## Ge (for Au, 873 to 1173 K)
Lab-measured results
activation energy of diffusion: 2.5 eV

## KBr (thermal anneal, no irradiation, for Al, 673 to 883 K)
Lab-measured results
activation energy of diffusion: 1.03 eV

## Ta (bcc, high-temperature region, for H)
Lab-measured results
activation energy of diffusion: 0.14 eV

## SiO2 (amorphous, Type I vitreous silica, for Na, 443 to 523 K)
Lab-measured results
activation energy of diffusion: 1.22 eV

## SiO2 (for B)
Lab-measured results
activation energy of diffusion: 3.56 eV

## GaAs (from diffusion depth squared over time, undoped host, for Zn)
Lab-measured results
activation energy of diffusion: 2.3 eV

## Tl (α, for Tl, in the basal plane, 423 to 503 K)
Lab-measured results
activation energy of diffusion: 0.982 eV

## AgAl11O17 (β-alumina, self-diffusion of the mobile ion, for Ag)
Lab-measured results
activation energy of diffusion: 0.176 eV

## ZnS (for Au)
Lab-measured results
activation energy of diffusion: 0.73 eV

## Si (substitutional, for Au, 1373 to 1473 K)
Lab-measured results
activation energy of diffusion: 2.04 eV

## CsI (for I, 683 to 813 K)
Lab-measured results
activation energy of diffusion: 1.37 eV

## HfH1.90 (tritide HfT1.90, from tritium jump rate, for T)
Lab-measured results
activation energy of diffusion: 0.36 eV

## SiO2 (amorphous, film, second of two listed data sets, for Au)
Lab-measured results
activation energy of diffusion: 2.14 eV

## Ge (for Li)
Lab-measured results
activation energy of diffusion: 0.51 eV

## HfC0.97 (for C, 2473 to 3073 K)
Lab-measured results
activation energy of diffusion: 5.6504 eV

## SiO2 (amorphous, film, Cl-implanted thermal oxide, fit to out-diffusion above 700 C, for Cl)
Lab-measured results
activation energy of diffusion: 2 eV